Measured properties

| composition | density [g/cm³], measured |
|---|---|
| B (α, rhombohedral) | 2.46 |
| Re3B | 19.66 |
| Mn5(OH)4(AsO4)2 (P212121, arsenoclasite) | 4.16 |
| Pb5Ge3O11 (trigonal, X-ray density) | 7.326 |
| W (773 K) | 19.142 |
| Xe (Fm-3m, fcc) | 3.54 |
| LiF (295.4 K) | 2.64 |
| CaO (relative to water at 25 C, possible slight surface hydration) | 3.313 |